MoC0.5B0.5 is metallic, so its band gap is 0 eV.

CdMoTeO6 ($E_g$ = 3.59 eV) is a wide-gap material.

Mo7Ir3 has a band gap of 0 eV. It is a metal.

PbMo6Se8 is metallic, so its band gap is 0 eV.

GaMo3 has a band gap of 0 eV. It is a metal.

For ErMo6S8, the band gap is zero.